Laboratory data

composition & method & melting point [°C] \\
\hline
Rb7Cr6F25 (incongruent) & experiment & 906 \\
MoC & experiment & 2700 \\
In3SbTe2 & experiment & 568 \\
Li5Sn2 (incongruent) & experiment & 720 \\
LaB6 (Pm-3m, CaB6 type) & experiment & 2715 \\
CaI2 (P-3m1, CdI2 type) & experiment & 777 \\
LiB(OH)4(H2O)6 (hydrate) & experiment & 47 \\
HgCl2 (Pnma, orthorhombic) & experiment & 277 \\